Values from experiment

Measurements on BaMn2Fe16O27 (P63/mmc, W-type) yield a Curie temperature of 688 K.

By experiment, one obtains for GdRh4B4 a Curie temperature of 5.62 K.

By experiment, one obtains for Ba2Mn2Fe28O46 (X-type hexaferrite) a Curie temperature of 726 K.

By experiment, one obtains for CdCr2Se4 (Fd-3m, spinel) a Curie temperature of 128 K.